Reported measurements

Measurements on Pb3Sb8S15 (C2/c, fülöppite, calculated from X-ray cell) yield a density of 5.2 g/cm³.
By experiment, one obtains for (NH4)2SiF6 (Fm-3m, cryptohalite, measured specific gravity) a density of 2 g/cm³.